formula & method & Young's modulus [GPa] \\
\hline
Be (P63/mmc, hcp, annealed, 300 K) & experiment & 318 \\